Measured properties

composition	unit cell (experimental)
Ni23.75Co23.75Fe23.75Cr23.75Pd5 (Fm-3m, fcc, 298 K)	a = 3.6 Å